Laboratory data

SiO2 (rounded value) | measured | melting point 1700 °C
Pd0.511Ag0.336Au0.123Pt0.031 | measured | melting point 1371 °C
CdO (cubic) | measured | melting point 1540 °C
Ta (bcc) | measured | melting point 3020 °C
NO (solid) | measured | melting point -161 °C
Se | measured | melting point 220.2 °C
FeAl2Cl8 (congruent) | measured | melting point 218 °C
CdF2 (approximate) | measured | melting point 1100 °C
Na3V2B3O11 | measured | melting point 840 °C
ZrCl4 (above its sublimation point, under pressure) | measured | melting point 437 °C
PoBr2 | measured | melting point 275 °C
YbI2 | measured | melting point 772 °C
Pt0.861Cu0.139 (solidus, Pt-5 wt% Cu) | measured | melting point 1725 °C
Pt | measured | melting point 1775.5 °C
UO2 (in He) | measured | melting point 2878 °C
As2O3 | measured | melting point 315 °C
CoAs3 (skutterudite) | measured | melting point 942 °C
(F5TeO)2SO2 | measured | melting point -40.4 °C
Mo2Ge3 (incongruent) | measured | melting point 1520 °C
Po | measured | melting point 246 °C
WO3 (tends to sublime) | measured | melting point 1473 °C
K2CO3 | measured | melting point 894 °C
Mg (99.97 wt% Mg, cast) | measured | melting point 649 °C
CaBr2(H2O)6 (P-31m, trigonal) | measured | melting point 38.2 °C